Laboratory data

Pu (ε) | measured | heat of fusion 2.933 kJ/mol
KBr | measured | heat of fusion 26.52 kJ/mol